Experimental results

composition, source, formation enthalpy [kJ/mol]
CaF2 (298 K), lab-measured, -1225.9
H3BO3 (298 K), lab-measured, -1087.9
"Mg2Si2O6 (Pbcn, protoenstatite, 298 K)", lab-measured, -3086.2
Co3O4 (298 K), lab-measured, -910
"MnI2 (trigonal, 298 K)", lab-measured, -263
"Ti0.935O0.065 (α, 298 K)", lab-measured, -37.7
AgTlTe2 (298 K), lab-measured, -71.5
Li4UO5 (298.15 K), lab-measured, -2639.4
"Li2BeF4 (hexagonal, 298 K)", lab-measured, -2272.7
Sr2UO5 (298 K), lab-measured, -2635.6
AlB12 (298.15 K), lab-measured, -266.1
"Ag2S (β, 298.15 K)", lab-measured, -29.41
"ZnWO4 (monoclinic, 298 K)", lab-measured, -1230.9
Yb2O3 (298 K), lab-measured, -1816
Fe2B (tetragonal), lab-measured, -71.2
"NbCr2 (cubic, 298 K)", lab-measured, -20.9